Experimental results

## Nb2O5 (TT, pseudohexagonal, apparently stabilised by impurities, 298 K)
Experimental results
density: 4.99 g/cm³

## Nd(OH)3 (P63/m)
Experimental results
density: 4.88 g/cm³